Experimental results

Q: What reflectance has been measured for Cu31S16 (P21/c, at 580 nm, djurleite, R2, higher of two polarisation values)?
A: 28.6 %.

Q: What reflectance has been measured for Au (at 450 nm, 583 K)?
A: 38 %.

Q: What reflectance has been measured for HgSb4S8 (C2/c, at 400 nm, livingstonite, R1, minimum for polarised light)?
A: 33.2 %.

Q: What reflectance has been measured for WC (at 546 nm)?
A: 44.5 %.

Q: What reflectance has been measured for Ag (film, at 1500 nm, chemically deposited, normal incidence)?
A: 98.2 %.

Task: give the experimental result for MoS2 (at 546 nm, molybdenite, approximate, in air, minimum over crystal orientations).
Answer: reflectance 19 %

Task: give the experimental result for V (at 800 nm).
Answer: reflectance 60 %

Q: What reflectance has been measured for SiC (at 546 nm)?
A: 20.9 %.

Q: What reflectance has been measured for Cu6Fe2SnS8 (P-4m2, at 400 nm, mawsonite, R2, polished section)?
A: 12.2 %.

Task: give the experimental result for Cu2S (at 400 nm, chalcocite (monoclinic, pseudo-orthorhombic)).
Answer: reflectance 37.4 %

Task: give the experimental result for W (at 600 nm).
Answer: reflectance 50.6 %

Task: give the experimental result for Cu (at 10000 nm, band 9-11 um, 298 K).
Answer: reflectance 98.4 %